Experimental results

Experiments find that Cr2O3 (298 K) has a density of 5.22 g/cm³. Experiments find that MoSi2 (powder) has a density of 6.23 g/cm³. Experiment gives C (diamond, specific gravity, rounded) a density of 3.5 g/cm³. Experiment gives NaCa2Al2(AsO4)2F4(OH)2(H2O) (esperanzaite, monoclinic) a density of 3.24 g/cm³.